Laboratory data

Measurements on TiSi2 (silicide on bulk Si) yield a resistivity of 17 μΩ cm.
By experiment, one obtains for Nb4AlC3 (ceramic, highly oriented (textured) sample, in the basal plane, 298 K) a resistivity of 120 μΩ cm.
Measurements on ZrN (298 K) yield a resistivity of 14 μΩ cm.
By experiment, one obtains for Pt0.95Ir0.05 (electrical conductivity) a resistivity of 18 μΩ cm.
Measurements on Hg (rhombohedral, along c, 85.65 K) yield a resistivity of 5.6 μΩ cm.
Measurements on Zr (P63/mmc, hcp, 373 K) yield a resistivity of 59 μΩ cm.
Measurements on Au (printed as electrical conductivity, 300 K) yield a resistivity of 2.4 μΩ cm.
Measurements on Na (Im-3m, bcc, 293 to 298 K) yield a resistivity of 4.9 μΩ cm.
Measurements on La1.94Sr0.06CuO4 (underdoped, before oxygen treatment, in the basal plane, 300 K) yield a resistivity of 1360 μΩ cm.
Measurements on Al (373 K) yield a resistivity of 3.6 μΩ cm.
Measurements on Mg0.955Al0.045 (polycrystal, 300 K) yield a resistivity of 14 μΩ cm.
Measurements on Ni (673 K) yield a resistivity of 31 μΩ cm.
By experiment, one obtains for K (ideal, residual resistivity subtracted, 250 K) a resistivity of 5.7 μΩ cm.
By experiment, one obtains for U (orthorhombic, along [001], 291 K) a resistivity of 32 μΩ cm.
Measurements on Nb (polycrystal, bcc, reactor grade, unalloyed) yield a resistivity of 12 μΩ cm.
Measurements on Cu (573.2 K) yield a resistivity of 3.6 μΩ cm.